Q: What cohesive energy has been measured for Cr (bcc, heat of sublimation)?
A: 95 kcal/mol.

Task: give the experimental result for Ce.
Answer: cohesive energy 98 kcal/mol